## InAs (300 K)
Experimental results
unit cell: a = 6.06 Å

## Co4Al(OH)11 (hexagonal)
Experimental results
unit cell: a = 3.13 Å, c = 23.7 Å

## LaAu0.45Ga3.55 (I4/mmm, Al4Ba type)
Experimental results
unit cell: a = 4.4 Å, c = 10.53 Å

## La1.9Ca0.1CuO3.97 (powder, orthorhombic distorted K2NiF4 type, quenched from 1100 C in air)
Experimental results
unit cell: a = 5.36 Å, b = 5.38 Å, c = 13.17 Å

## Bi (R-3m)
Experimental results
unit cell: a = 4.56 Å, c = 11.87 Å

## Cu2GeSe3 (tetragonal ZnS-type)
Experimental results
unit cell: a = 5.59 Å, c = 10.97 Å

## ZrGd2Se5 (orthorhombic)
Experimental results
unit cell: a = 12.06 Å, b = 7.6 Å, c = 8.14 Å

## GaN (F-43m, zincblende, 298 K)
Experimental results
unit cell: a = 4.52 Å